Experimental results

Pt0.826Rh0.174 (polycrystal, annealed wire, 77 K) was studied experimentally, and its resistivity equals 12 μΩ cm.
Cr (bcc, 293 K) was studied experimentally, and its resistivity equals 14 μΩ cm.